Experiment gives Sb2O3 a melting point of 655 °C.

Experiments find that GdTe (cubic) has a melting point of 1890 °C.